composition & method & magnetic order \\
\hline
NiTiO3 (R-3, ilmenite, ferromagnetic layers stacked antiferromagnetically) & experiment & antiferromagnetic \\
Cr0.972Fe0.028 (commensurate, at 1 bar) & experiment & antiferromagnetic \\
Pt2F6 (R-3, LiSbF6 type) & experiment & ferromagnetic \\
Gd0.23Fe0.77 (amorphous, film) & experiment & ferrimagnetic \\
Fe2Zr (Laves phase) & experiment & ferromagnetic \\
MnS (powder, α, 4.2 K) & experiment & antiferromagnetic \\
CaGd2Mn2Ge3O12 (Ia-3d, garnet) & experiment & ferrimagnetic \\
Mn1.8Zn0.8Sn0.4O4 (I41/amd, hausmannite type) & experiment & ferrimagnetic \\
ErFeO3 (canted (weak ferromagnet), 4.2 K) & experiment & antiferromagnetic \\
FeBe5 (cubic, at liquid air temperatures) & experiment & ferromagnetic \\
YMnSi (P4/nmm, PbFCl type, sample synthesized at 1300 C and 1.0 GPa) & experiment & antiferromagnetic \\
HoVO4 (I41/amd, zircon, hyperfine-enhanced nuclear spin order at mK temperatures, zero field, 0.003 K) & experiment & antiferromagnetic \\
Dy3Ga5O12 (Ia-3d, garnet) & experiment & antiferromagnetic \\
La0.5Sr1.5CoO4 (K2NiF4 type) & experiment & ferromagnetic \\
YbGaO3 (orthorhombic) & experiment & antiferromagnetic \\
Mn3N2 & experiment & antiferromagnetic \\
MnCO3 (R-3c, canted, weak ferromagnetic moment) & experiment & antiferromagnetic \\
Tb (planar ferromagnet) & experiment & ferromagnetic \\
GdAl2Si2 & experiment & antiferromagnetic \\
Ba2Zn2Fe12O22 (Y-type hexaferrite) & experiment & ferrimagnetic \\
La2CuO4 (Cu spins) & experiment & antiferromagnetic \\
RbFeF4 (Pca21) & experiment & antiferromagnetic \\
LiFePO4 (powder) & experiment & antiferromagnetic \\
LaFeO3 (bulk) & experiment & antiferromagnetic \\